Measured properties

YAl3(BO3)4 (R32, huntite type, for Y-O) by measurement -> bond length 2.32 Å
KU2(PO4)3 (R-3c, powder, NZP type (β), rhombohedral, shorter set, three U-O(1) bonds, for U-O) by measurement -> bond length 2.269 Å
FePTa4 (P4/mcc, Nb4CoSi type, for Fe-Fe) by measurement -> bond length 2.5 Å
CrO3 (bridging Cr-O, for Cr-O) by measurement -> bond length 1.748 Å
TaO2 (rutile, for Ta-O) by measurement -> bond length 2.02 Å
NH4PO2F2 (for P-F) by measurement -> bond length 1.541 Å
Rb2Mo6S6 (P63/m, powder, Tl2Mo6Se6 type, shortest of the cation-chalcogen distances, for Rb-S) by measurement -> bond length 3.44 Å
Rb2PtCl6 (cubic, for Pt-Cl) by measurement -> bond length 2.32 Å